Measured properties

compound, source, refractive index
"Be4Si2O7(OH)2 (at 589 nm, bertrandite, least principal value)", experimental, 1.6
"NiO (at 671 nm, bunsenite, lithium light)", experimental, 2.4
"Al2O3 (R-3c, at 589 nm, corundum, ruby and sapphire, along c)", experimental, 1.8
Ni (at 563.18 nm), experimental, 1.8